Values from experiment

formula, source, refractive index
"BaSO4 (at 589 nm, barite, mean index)", measured, 1.637
CaF2 (nominal over transparency range), measured, 1.4
"Pb5(AsO4)3Cl (mimetite, least principal value)", measured, 2.12
"NaVO3(H2O)2 (at 589 nm, munirite, biaxial crystal)", measured, 1.757
"ZnSe (at 514 nm, 300 K)", measured, 2.721
"Mg3(BO3)2 (at 589 nm, kotoite, natural, Hol Kol, middle principal value)", measured, 1.653
"TiO2 (P42/mnm, rutile, mean index)", measured, 2.76
K2Mn2(SO4)3, measured, 1.572
"Zn12(UO2)Ca(CO3)3(OH)22(H2O)4 (at 589 nm, znucalite, middle principal value)", measured, 1.621
"RbTiOPO4 (at 610.4 nm, greatest principal value, 298 K)", measured, 1.8952
"C (graphite, along c)", measured, 1.53
"CaMgSi2O6 (at 589 nm, diopside, natural crystal, about 6% Fe, least principal value)", measured, 1.68
"CsEr(SO4)2(H2O)4 (P21/c, at 435 nm, greatest principal value)", measured, 1.564
"Ca6Si6O17(OH)2 (P2/c, at 589 nm, xonotlite, least principal value)", measured, 1.583
"GaAs (at 299792 nm, at 1 THz)", measured, 3.55
"H2O (at 404.6 nm, ice, relative to vacuum, in the basal plane, 270 K)", measured, 1.3183
"Cu (at 578 nm, bulk)", measured, 0.325
"LiNbO3 (at 600 nm, along c, 298 K)", measured, 2.21
"CaLa4(SiO4)3O (P63/m, Nd-doped laser crystal, in the basal plane)", measured, 1.857
"KB5O8(H2O)4 (at 765 nm, along a, 298 K)", measured, 1.4813
"Mn5(OH)4(AsO4)2 (P212121, at 589 nm, arsenoclasite, greatest principal value)", measured, 1.816
"K6Gd4(SO4)9(H2O)8 (C2/c, at 591 nm, monoclinic, least principal value, 298 K)", measured, 1.547
"Al2SiO4F2 (at 656.3 nm, topaz, greatest principal value)", measured, 1.6226
"LaF3 (long-wavelength electronic limit n_inf, extrapolated, along c)", measured, 1.586
"MgSeO4(H2O)6 (at 589 nm, monoclinic, least principal value)", measured, 1.468
"BaCO3 (visible light, least principal value)", measured, 1.54
"LiNbO3 (typical value, in the basal plane)", measured, 2.29
"CaMg4(AsO3)2F4 (at 589 nm, nanlingite, along c)", measured, 1.78
Na3VO4(H2O)10 (at 535 nm), measured, 1.5366
CaSe (at 656 nm), measured, 2.245
"NH4H2AsO4 (at 486.1 nm, tetragonal, paraelectric, along c)", measured, 1.5296
"CoCO3 (R-3c, at 589 nm, calcite type, along c)", measured, 1.6